Values from experiment

[experimental] Mg5Th (second-phase crystals in Mg alloy, 293 K): Vickers hardness = 256 kgf/mm²
[experimental] WC (100 g load): Vickers hardness = 1730 kgf/mm²
[experimental] Cu6Hg3Sb4S12 (gruzdevite, 30 g load): Vickers hardness = 295 kgf/mm²
[experimental] Ca0.75Fe4Sb12 (Im-3, polycrystal, filled skutterudite, 99% dense, hand milled and hot pressed, 298 K): Vickers hardness = 411 kgf/mm²
[experimental] Ti (polycrystal, commercial purity): Vickers hardness = 200 kgf/mm²
[experimental] W ((110) face, 200 g load, grown on a Pintsch wire): Vickers hardness = 389 kgf/mm²
[experimental] TaC (298 K): Vickers hardness = 1800 kgf/mm²
[experimental] KCl: Vickers hardness = 17.7 kgf/mm²
[experimental] Nd (10 kg load): Vickers hardness = 35 kgf/mm²
[experimental] Al2O3 (ceramic, cold-pressed and sintered, MgO additive, density 3.88 g/cm3): Vickers hardness = 1595 kgf/mm²
[experimental] Cu (annealed): Vickers hardness = 35 kgf/mm²
[experimental] Pd9Te4 (P21/c, telluropalladinite, 15 g load, average on a second grain): Vickers hardness = 302 kgf/mm²
[experimental] ZrC: Vickers hardness = 2700 kgf/mm²
[experimental] GaSb (F-43m, sphalerite, square pyramid indenter): Vickers hardness = 420 kgf/mm²
[experimental] VC: Vickers hardness = 2095 kgf/mm²
[experimental] SiC (ceramic, hot pressed, 0.1 kg load): Vickers hardness = 2600 kgf/mm²
[experimental] Fe0.75Al0.125Si0.125 (Fm-3m, D03, annealed 100 h at 750 K): Vickers hardness = 459 kgf/mm²
[experimental] Pt0.678Rh0.322 (annealed; 20% Rh, taken as weight percent): Vickers hardness = 90 kgf/mm²
[experimental] Zr2Rh (as-cast, 33 at% Rh): Vickers hardness = 542 kgf/mm²
[experimental] HfC: Vickers hardness = 2000 kgf/mm²
[experimental] MnO(OH) (manganite, natural mineral, mean of reported values): Vickers hardness = 565 kgf/mm²
[experimental] Rh (99.6% pure, vacuum annealed at 1600 C, 1273 K): Vickers hardness = 52 kgf/mm²
[experimental] TiN (film): Vickers hardness = 2500 kgf/mm²
[experimental] Zr0.92Tm0.08O1.96 (polycrystal, tetragonal, arc-melted, 50 g load, nominal composition): Vickers hardness = 1650 kgf/mm²